Experimental results

Measurements on C (diamond, acceptor, substitutional, hole activation energy, for B) yield a defect level above the valence band of 370 meV.
Measurements on CdTe (acceptor, substitutional, for Na) yield a defect level above the valence band of 58.8 meV.
By experiment, one obtains for ZnSe (acceptor activation energy, for N) a defect level above the valence band of 111 meV.
By experiment, one obtains for Ge (acceptor, for Hg) a defect level above the valence band of 230 meV.
By experiment, one obtains for SiC (P63mc, 4H, acceptor, shallowest reported, for B, 300 K) a defect level above the valence band of 300 meV.
By experiment, one obtains for GaAs (acceptor, neutral to A-, at liquid-helium temperature, for Mn, 4.2 K) a defect level above the valence band of 113 meV.
Measurements on ZnSe (acceptor, Zn site, approximate, for Na) yield a defect level above the valence band of 128 meV.
Measurements on Si (for Mn) yield a defect level above the valence band of 330 meV.
By experiment, one obtains for GaAs (film, acceptor, Ge on As site, for Ge) a defect level above the valence band of 39.3 meV.
Measurements on GaN (acceptor, N site, singly negative (C-band), for Zn) yield a defect level above the valence band of 1020 meV.
Measurements on GaN (P63mc, wurtzite, acceptor, for Li) yield a defect level above the valence band of 750 meV.
By experiment, one obtains for GaAs (acceptor, hole trap HB1, Cr-related, for Cr) a defect level above the valence band of 780 meV.
By experiment, one obtains for GaAs (acceptor, on Ga site, for Mg) a defect level above the valence band of 29 meV.
Measurements on GaN (acceptor, Ga site, approximate, low-doping limit, for Mg) yield a defect level above the valence band of 208 meV.
By experiment, one obtains for Ge (high-purity Ge grown in hydrogen, second of two levels, for divacancy-hydrogen complex) a defect level above the valence band of 200 meV.
Measurements on ZnO (shallow acceptor, Zn site, approximate, for Na) yield a defect level above the valence band of 300 meV.
Measurements on ZnSe (film, acceptor, N acceptor concentration 9.54e17 cm-3, for N) yield a defect level above the valence band of 92 meV.
Measurements on Si (acceptor, substitutional, approximate value, for B) yield a defect level above the valence band of 50 meV.
By experiment, one obtains for ZnSe (acceptor, 1s ground state, Na on Zn site, for Na) a defect level above the valence band of 102 meV.
By experiment, one obtains for SiC (acceptor, hexagonal site, for Al) a defect level above the valence band of 198 meV.
Measurements on GaAs (acceptor, one of three levels, for Cu) yield a defect level above the valence band of 440 meV.
By experiment, one obtains for CuInSe2 (film, p-type film, for Se vacancy) a defect level above the valence band of 88 meV.
By experiment, one obtains for In0.14Ga0.86N (film, acceptor, thermal activation energy, for Mg) a defect level above the valence band of 82 meV.
Measurements on CdTe (hole trap depth, nearest-neighbour associate, for Cd vacancy-Br(Te) associate) yield a defect level above the valence band of 142 meV.